- Sn (298 K): Grüneisen parameter (measured) 2
- Cr: Grüneisen parameter (measured) 1.2
- CO2 (Pa-3, 150 K): Grüneisen parameter (measured) 2.2
- Au: Grüneisen parameter (measured) 3